Values from experiment

When Cr3Pt (Pm-3n, A15) is measured, the unit cell is a = 4.71 Å.

Researchers measured CoCl2 (R-3m, CdCl2 type) and found that its unit cell is a = 3.55 Å, c = 17.39 Å.

Researchers measured Er (α, hP2, 298 K) and found that its unit cell is a = 3.56 Å, c = 5.58 Å.

When Fe (Im-3m, bcc, highest-temperature allotrope) is measured, the unit cell is a = 2.93 Å.

Researchers measured FeP2 (marcasite) and found that its unit cell is a = 4.97 Å, b = 5.65 Å, c = 2.72 Å.

When Mo0.4Fe2.6B (P42/n, Ti3P type) is measured, the unit cell is a = 8.63 Å, c = 4.28 Å.

When TiSi (B27 (FeB type)) is measured, the unit cell is a = 6.53 Å, b = 3.64 Å, c = 5 Å.

Researchers measured Pd2Ge (P-62m, Fe2P type) and found that its unit cell is a = 6.67 Å, c = 3.39 Å.

Researchers measured CaSO4 (anhydrite) and found that its unit cell is a = 6.99 Å, b = 7 Å, c = 6.25 Å.

Researchers measured Tb2O3 (monoclinic B-type) and found that its unit cell is a = 14.06 Å.

When MnSi (cP8) is measured, the unit cell is a = 4.56 Å.

When CuI (Fm-3m, powder, α, 763 K) is measured, the unit cell is a = 6.15 Å.

When PdSn3 (oC32) is measured, the unit cell is a = 17.2 Å, b = 6.47 Å, c = 6.5 Å.

Researchers measured Li0.42Mg0.23Fe2.35O4 (powder, spinel) and found that its unit cell is a = 8.34 Å.

When CaZn13 (Fm-3c, D2_3) is measured, the unit cell is a = 12.19 Å.

When Ge0.7Cu0.3As0.3Se1.3 (polycrystal, cubic) is measured, the unit cell is a = 5.54 Å.

Researchers measured Na2CrF6 (hexagonal) and found that its unit cell is a = 9.14 Å, c = 5.15 Å.

Researchers measured Mn39Si68 (Nowotny chimney ladder, tetragonal) and found that its unit cell is a = 5.52 Å.

When Ni2SiO4 (olivine, Pbnm setting) is measured, the unit cell is a = 4.73 Å, b = 10.12 Å, c = 5.91 Å.

Researchers measured Fe7Si8O22(OH)2 (grunerite) and found that its unit cell is a = 9.6 Å, b = 18.3 Å, c = 5.3 Å.

Researchers measured SmBa2Cu3O7 (nominal O7) and found that its unit cell is c = 11.74 Å.

Researchers measured (S8)3AsI3 (R3m) and found that its unit cell is a = 24.6 Å, c = 4.52 Å.

When Cs3Sb3F12O3 is measured, the unit cell is a = 14.26 Å, b = 10.79 Å, c = 20.66 Å.

Researchers measured Pb4O2(OH)2(SO4) (kennygayite, triclinic, mineral sample) and found that its unit cell is a = 6.38 Å, b = 7.45 Å, c = 10.31 Å.